Experimental results

Al2O3 (UV absorption edge) | experimental | optical gap 8.6 eV
AgInS2 (film, orthorhombic, direct, polycrystalline spray-pyrolysed film, optical absorption, 298 K) | experimental | optical gap 2.0 eV
WO3 (monoclinic) | experimental | optical gap 2.6 eV
Ni(OH)2 (film, p-type outer layer of passive film on Ni, pH 8.5 buffer, photocurrent spectroscopy) | experimental | optical gap 3.0 eV
SrSnO3 (film, perovskite) | experimental | optical gap 4.2 eV
Ca0.86Sr0.14CuO2 (infinite-layer, charge-transfer gap) | experimental | optical gap 1.6 eV
P (monolayer, black phosphorus, orthorhombic, direct, approximate) | experimental | optical gap 1.7 eV
ZnFe2O4 (Fd-3m, spinel, indirect) | experimental | optical gap 1.9 eV
KTaO3 (powder, solid state reaction, 1147 °C, UV-Vis absorption edge extrapolation) | experimental | optical gap 3.5 eV
GeH0.09 (amorphous, film, extrapolated gap, hydrogenated, sputtered at 410 K, optical absorption) | experimental | optical gap 0.9 eV
HfTiO4 (film, orthorhombic, as deposited, indirect allowed transition, XPS Hf:Ti 0.48:0.52, optical absorption) | experimental | optical gap 3.4 eV
Cu21.99In25.80Ga3.78Se48.43 (film, direct-gap plot, deposited at 400 °C, transmittance Tauc plot) | experimental | optical gap 1.1 eV